Laboratory data

Re (hexagonal, 298 K) | lab-measured | elastic constant C44 160.6 GPa
RbBr (Fm-3m, NaCl type, 298 K) | lab-measured | elastic constant C44 3.8 GPa
Au0.8Cu0.2 (Fm-3m, A1, adiabatic, 298 K) | lab-measured | elastic constant C44 47.5 GPa
Be (P63/mmc, hcp, 298 K) | lab-measured | elastic constant C44 162.5 GPa
KBr (293 K) | lab-measured | elastic constant C44 5.06 GPa
LiTaO3 (constant field, 298 K) | lab-measured | elastic constant C44 94 GPa
Al2BeO4 (chrysoberyl, 298 K) | lab-measured | elastic constant C44 144.4 GPa
Mg1.84Fe0.16SiO4 (olivine) | lab-measured | elastic constant C44 64.6 GPa
V (Im-3m, bcc, 300 K) | lab-measured | elastic constant C44 43.76 GPa
Ge (high purity, 77 K) | lab-measured | elastic constant C44 68.16 GPa
LiC6 (stage 1) | lab-measured | elastic constant C44 17.3 GPa
ZnAl2O4 (Fd-3m, spinel, 298 K) | lab-measured | elastic constant C44 139 GPa
NiS (antiferromagnetic semimetal phase, below the first-order transition) | lab-measured | elastic constant C44 41 GPa
Be (hcp, 298 K) | lab-measured | elastic constant C44 163 GPa
GaSb (zincblende, 300 K) | lab-measured | elastic constant C44 43.2 GPa
Zn | lab-measured | elastic constant C44 40 GPa